Fe (chemisorption, for N2) | experimental | heat of adsorption 40 kcal/mol
Ni ((111) face, initial heat, for CO) | experimental | heat of adsorption 27 kcal/mol
Pt ((111) face, fcc, for CO) | experimental | heat of adsorption 32 kcal/mol
W (film, initial heat, evaporated film, for NH3) | experimental | heat of adsorption 72 kcal/mol
Mo ((110) face, M-H bond energy, relative to free H atoms, derived from H2 desorption energy, for H) | experimental | heat of adsorption 65 kcal/mol
Fe (film, initial heat, evaporated film, for N2) | experimental | heat of adsorption 40 kcal/mol
Fe (film, chemisorption, low coverage, for CO, 298 K) | experimental | heat of adsorption 32 kcal/mol
Ni ((111) face, for H2) | experimental | heat of adsorption 23 kcal/mol